Another example is CuPbAsS3, with a gap of about 1.33 eV.

Pb3Yb is a metallic conductor, and has no gap.

It takes approximately 2.57 eV to lift an electron across the gap of PbGeS3.

Take the gap of Pb7Sb8S19 to be 1.4 eV.